{"formula": "LiAlO2 (at 589 nm, orthorhombic, least principal value)", "source": "experimental", "refractive index": 1.604}
{"formula": "K2TaF7 (at 589 nm, least principal value)", "source": "experimental", "refractive index": 1.414}